TmH2 (Fm-3m, fluorite) was studied experimentally, and its density equals 8.61 g/cm³.